By experiment, one obtains for Sb (3d5/2, for Sb) a core-level binding energy of 528.5 eV.

Measurements on Ni(OH)2 (1s, for O) yield a core-level binding energy of 531.2 eV.

By experiment, one obtains for Ta (4p1/2, for Ta) a core-level binding energy of 462 eV.

Measurements on Si2N2O (amorphous, film, 1s; ammonia-nitrided sol-gel silica film, composition approximate, for O) yield a core-level binding energy of 532.1 eV.

Measurements on Si (2p, n-type, 2e19 cm-3 P, relative to Fermi level, for Si) yield a core-level binding energy of 100 eV.

By experiment, one obtains for Ag0.49Au0.51 (4f5/2, for Au) a core-level binding energy of 87.6 eV.

By experiment, one obtains for TaC0.96 (disordered, 4f7/2, for Ta) a core-level binding energy of 23.52 eV.

Measurements on MgF2 (F 1s, for F) yield a core-level binding energy of 685.9 eV.

Measurements on KCl (3p, relative to vacuum level, for K) yield a core-level binding energy of 22.2 eV.

Measurements on MoO2.91 (amorphous, film, O 1s, Mo-O component, as deposited, for O) yield a core-level binding energy of 530.8 eV.

Measurements on In (4d, metallic indium reference, for In) yield a core-level binding energy of 16.7 eV.

By experiment, one obtains for Ga2O3 (C2/m, β, Ga 3d, UHV-cleaved, for Ga) a core-level binding energy of 21.7 eV.

Measurements on Hf (4d5/2, for Hf) yield a core-level binding energy of 214 eV.

By experiment, one obtains for BiOCl (powder, 4f5/2, 2% Dy-doped, etched, for Bi) a core-level binding energy of 164.35 eV.

By experiment, one obtains for CoAs3 (skutterudite, 3d5/2, for As) a core-level binding energy of 41.3 eV.

By experiment, one obtains for Au (4f7/2, spectrometer calibration value, for Au) a core-level binding energy of 83.95 eV.

Measurements on Ca (M2,3, for Ca) yield a core-level binding energy of 26 eV.

By experiment, one obtains for Ga2O3 (3p1/2, for Ga) a core-level binding energy of 110 eV.

Measurements on Cu (2p3/2, archaeological copper after 9 min Ar+ etching, some residual oxide, for Cu) yield a core-level binding energy of 932.5 eV.

Measurements on U3O8 (4f7/2, for U) yield a core-level binding energy of 381.5 eV.

By experiment, one obtains for Bi (5p1/2, for Bi) a core-level binding energy of 119.1 eV.

Measurements on BiFe0.99Zn0.01O3 (R3c, film, distorted perovskite R3c, 2p3/2, fitted Fe2+ component, annealed in air, for Fe) yield a core-level binding energy of 709.38 eV.

Measurements on Te (N2,3 (4p), for Te) yield a core-level binding energy of 110 eV.

By experiment, one obtains for W (4d5/2, for W) a core-level binding energy of 244.2 eV.